Laboratory data

[lab-measured] La (approximate, 1200 to 1500 K): work function = 3 eV
[lab-measured] Ni ((100) face): work function = 4.95 eV
[lab-measured] GaAs ((100) face, p-type, Be-doped 1e18 cm-3, Ga-rich c(8x2) surface, 100 K): work function = 5.2 eV
[lab-measured] LaB6 (approximate, typical emitter value): work function = 2.7 eV
[lab-measured] NbC: work function = 3.6 eV
[lab-measured] Sr (polycrystal, flagged as not well substantiated): work function = 2.59 eV
[lab-measured] Au: work function = 5.34 eV
[lab-measured] Ir (Fm-3m, (001) face, fcc): work function = 5.67 eV
[lab-measured] Mo: work function = 4.27 eV
[lab-measured] Ti: work function = 4.33 eV
[lab-measured] Au (measured in UHV): work function = 5.1 eV
[lab-measured] PbTe ((100) face, n- and p-types): work function = 5.14 eV
[lab-measured] Eu (film, polycrystalline): work function = 2.5 eV
[lab-measured] Re: work function = 4.94 eV
[lab-measured] ThO2 (apparent (Richardson) work function, 1100 to 1300 K): work function = 2.71 eV
[lab-measured] Pd (film, deposited at 77 K, annealed at 388 K): work function = 5.4 eV
[lab-measured] MoO3: work function = 6.8 eV
[lab-measured] Ni (polycrystal, preferred literature value): work function = 4.8 eV
[lab-measured] TiN: work function = 3.75 eV
[lab-measured] SiC (hexagonal (listed as wurtzite)): work function = 4.4 eV
[lab-measured] Ag: work function = 4.26 eV
[lab-measured] ZrO2 (activated, Richardson constant 0.363, 1700 to 2000 K): work function = 3.12 eV
[lab-measured] C (polycrystal, not well substantiated): work function = 5 eV
[lab-measured] Bi (rhombohedral): work function = 4.4 eV